Values from experiment

CrTe (hexagonal) by measurement -> Curie temperature 330 K
La0.8Ca0.2MnO3 (57Co-doped for emission Mössbauer) by measurement -> Curie temperature 200 K